[lab-measured] Na4P2O7(H2O)10 (bridging (shared) oxygen, for P-O): bond length = 1.63 Å
[lab-measured] K8Co2(O2)(CN)10(NO3)2(H2O)4 (bridging peroxo group, for O-O): bond length = 1.447 Å